Fe₁₀Ti₁₀O₃₅ exhibits a bandgap of 2.5 eV.

The bandgap of Ti₅Ge₃ is 0 eV, as it is metallic.